Reported measurements

[experimental] Nd2(SO4)3 (298 K): formation enthalpy = -932 kcal/mol
[experimental] FeSi2 (β, 298 K): formation enthalpy = -19.4 kcal/mol
[experimental] Tl2O: formation enthalpy = -42.24 kcal/mol
[experimental] RbAl(SO4)2(H2O)1 (298 K): formation enthalpy = -647 kcal/mol
[experimental] Ba(CNO)2 (298 K): formation enthalpy = -212.1 kcal/mol
[experimental] Ca3Si2O7 (rankinite, 298 K): formation enthalpy = -946.7 kcal/mol
[experimental] CsI (Pm-3m, CsCl type, 298 K): formation enthalpy = -83.7 kcal/mol
[experimental] FeSiO3 (298 K): formation enthalpy = -276 kcal/mol
[experimental] Ni(OH)2 (298 K): formation enthalpy = -129.1 kcal/mol
[experimental] NiCl2: formation enthalpy = -74 kcal/mol
[experimental] WO2: formation enthalpy = -131.4 kcal/mol
[experimental] H3PO2: formation enthalpy = -144 kcal/mol
[experimental] CaAl2O4 (298 K): formation enthalpy = -560 kcal/mol
[experimental] ZnF2 (P42/mnm, rutile): formation enthalpy = -176 kcal/mol
[experimental] ErCl3(H2O)6 (298 K): formation enthalpy = -677.19 kcal/mol
[experimental] SrSiO3 (298 K): formation enthalpy = -390.09 kcal/mol
[experimental] GdF3 (298 K): formation enthalpy = -404 kcal/mol
[experimental] MnAl2O4 (spinel, 298 K): formation enthalpy = -501.4 kcal/mol
[experimental] CaSO4 (anhydrite, 298 K): formation enthalpy = -343.5 kcal/mol
[experimental] BaCO3 (298 K): formation enthalpy = -291.8 kcal/mol
[experimental] LiNO3: formation enthalpy = -115 kcal/mol
[experimental] LiNO3 (298 K): formation enthalpy = -112 kcal/mol
[experimental] Al2Si2O5(OH)4 (dickite): formation enthalpy = -984.1 kcal/mol
[experimental] MnCO3 (crystalline): formation enthalpy = -213.9 kcal/mol
[experimental] As2O3 (monoclinic, 298 K): formation enthalpy = -156.29 kcal/mol
[experimental] CaSiO3 (wollastonite, 298 K): formation enthalpy = -377.9 kcal/mol
[experimental] KBr (298 K): formation enthalpy = -94.21 kcal/mol
[experimental] VOSO4 (298 K): formation enthalpy = -312.5 kcal/mol
[experimental] CaAl2Si2O8(H2O)2 (lawsonite): formation enthalpy = -1162.6 kcal/mol
[experimental] Y2O3 (cubic, 298 K): formation enthalpy = -455.4 kcal/mol
[experimental] ThC0.91 (298 K): formation enthalpy = -28.4 kcal/mol
[experimental] La2O3 (298 K): formation enthalpy = -435 kcal/mol